Measured properties

XeF6 (I (monoclinic)) | measured | unit cell a = 9.33 Å, b = 10.96 Å, c = 8.95 Å